## Gd2(MoO4)3 (orthorhombic, point group mm2)
Experimental results
elastic constant C44: 25.2 GPa

## Cu (Fm-3m, fcc, 298 K)
Experimental results
elastic constant C44: 75.1 GPa